Measured properties

Q: What Néel temperature has been measured for Fe3Si2O8 (laihunite, M2 sheets; M1 iron orders only below 80 K)?
A: 160 K.

Q: What Néel temperature has been measured for CeCu2Ge2 (polycrystal, zero pressure)?
A: 4.1 K.

Task: give the experimental result for NdPt4Ge12 (Im-3, LaFe4P12 type, upper of two magnetic transitions).
Answer: Néel temperature 0.67 K

Task: give the experimental result for CrSe (hexagonal).
Answer: Néel temperature 300 K

Task: give the experimental result for ErBa2Cu3O6.6 (Er sublattice ordering).
Answer: Néel temperature 0.48 K

Task: give the experimental result for FeBO3 (canted antiferromagnet, weakly ferromagnetic).
Answer: Néel temperature 348 K

Q: What Néel temperature has been measured for Rb2NiCl4(H2O)2?
A: 4.7 K.

Task: give the experimental result for PrBa2Cu3O6.35 (plane Cu2 spin ordering).
Answer: Néel temperature 347 K

Q: What Néel temperature has been measured for DyCrO3 (Cr sublattice ordering)?
A: 146 K.

Q: What Néel temperature has been measured for CrTe3?
A: 55 K.

Task: give the experimental result for TlMnF4(H2O) (C2/c, magnetic ordering temperature).
Answer: Néel temperature 8 K

Task: give the experimental result for La2CuO4 (slightly oxygen-deficient after removing oxygen).
Answer: Néel temperature 300 K

Q: What Néel temperature has been measured for MnF2 (P42/mnm, rutile)?
A: 67 K.

Task: give the experimental result for FeP (bulk, helimagnetic to paramagnetic).
Answer: Néel temperature 125 K

Task: give the experimental result for GdB6.
Answer: Néel temperature 14 K

Task: give the experimental result for FePS3 (equal paramagnetic and antiferromagnetic intensities).
Answer: Néel temperature 117 K

Q: What Néel temperature has been measured for Y(Mn0.6Fe0.4)12 (I4/mmm)?
A: 253 K.

Task: give the experimental result for CsNiF3 (P63/mmc, 2H perovskite, three-dimensional ordering).
Answer: Néel temperature 2.6 K

Task: give the experimental result for HoNi2B2C0.88 (polycrystal, approximate, from resistivity anomaly).
Answer: Néel temperature 5 K

Task: give the experimental result for YbVO3 (distorted perovskite, V sublattice).
Answer: Néel temperature 104 K

Task: give the experimental result for Cr0.967Fe0.033 (approximate).
Answer: Néel temperature 255 K

Task: give the experimental result for HoAlO3 (Pnma, orthorhombic).
Answer: Néel temperature 0.16 K

Task: give the experimental result for Gd2O3 (cubic).
Answer: Néel temperature 1.6 K

Q: What Néel temperature has been measured for K4MnCl6 (R-3c, K4CdCl6 type)?
A: 0.44 K.